Reported measurements

As measured, Ru (P63/mmc, hcp, 293 K) is found to have a resistivity of 7.3 μΩ cm.
As measured, Ag0.597Pd0.403 is found to have a resistivity of 17.25 μΩ cm.